Values from experiment

formula & method & Vickers hardness [GPa] \\
\hline
Ti3Al0.4Si0.6C2 (polycrystal) & experiment & 5.6 \\
MgAl2O4 (Fd-3m, ceramic, spinel) & experiment & 16 \\
Si3N4 (ceramic, 1 kg load, sintered with alumina, titania and yttria additives, 298 K) & experiment & 16 \\
Ti55C45 (Fm-3m, ceramic, NaCl type, spark plasma sintered, 28 nm grains) & experiment & 32 \\
BN (cubic, on a {111}-type face) & experiment & 90 \\
MgO & experiment & 6.5 \\
Si3N4 & experiment & 15 \\
Mo2C (β, hexagonal) & experiment & 17 \\
Al2O3 (ceramic, grain size 0.35 um, 100% dense, 25 N load) & experiment & 20 \\
SiO2 (quartz) & experiment & 11 \\
MgF2 (ceramic) & experiment & 4.4 \\
VN & experiment & 15 \\
MoO3 & experiment & 0.8 \\
(Co0.855Nb0.145)90B10 (amorphous) & experiment & 8.8 \\
YB6 & experiment & 16 \\
LaB6 (load 2.94 N) & experiment & 20 \\